Laboratory data

Experiment gives MoS2 (film, CVD-grown vertical few-layer flakes, treated as suspended, in the basal plane, 298 K) a thermal conductivity of 100 W/(m K). Experiment gives NbCoSb (polycrystal, half-Heusler, total, hot pressed at 1000 C, about 94% dense, 298 K) a thermal conductivity of 7 W/(m K). Experiments find that Mn (smoothed by polynomial fit, 298 K) has a thermal conductivity of 7.759 W/(m K). Experiment gives C (Fd-3m, diamond, type I, 77 K) a thermal conductivity of 3550 W/(m K). Experiment gives W (673 K) a thermal conductivity of 134 W/(m K). Experiment gives Cd (291 K) a thermal conductivity of 93.7 W/(m K). Experiments find that U has a thermal conductivity of 26 W/(m K). Experiment gives Al2O3 (ceramic, dense, 373 K) a thermal conductivity of 30.14 W/(m K). Experiments find that Au (Fm-3m, 200 K) has a thermal conductivity of 327 W/(m K). Experiments find that Zn (solid at its melting point) has a thermal conductivity of 90 W/(m K). Experiment gives Cu0.903Zn0.097 (polycrystal, 293 K) a thermal conductivity of 188 W/(m K). Experiments find that Cu (Fm-3m, fcc, 293 K) has a thermal conductivity of 390 W/(m K).